Measured properties

## Ga6SnS10 (incongruent)
Experimental results
melting point: 777 °C